composition	Knoop hardness (experimental) [kgf/mm²]
Cu (film, electrodeposited, fine-grained, cyanide bath with KCNS, periodic reverse current, 200 g load)	193
Ni (polycrystal, 25 g load, as-received rod)	108
Y3Al5O12 (garnet, Nd-doped)	1350
C (diamond, HK1, 12 s dwell, 1373 K)	2030
Mo3Si (Pm-3n, A15, 100 g load)	1310
B4C (HK 50)	2940
C (Fd-3m, diamond, 300 K)	10000
As2Se3 (amorphous)	120